Experimental results

Researchers measured Ge (double acceptor, first ionization level, for Fe) and found that its defect level above the valence band is 0.34 eV.

When Si (donor, for interstitial Cu-substitutional Cu pair) is measured, the defect level above the valence band is 0.1 eV.

Researchers measured CdS (acceptor, Cd site, for Cu) and found that its defect level above the valence band is 1 eV.

Researchers measured Si (donor, probably substitutional, activation energy, for Co) and found that its defect level above the valence band is 0.23 eV.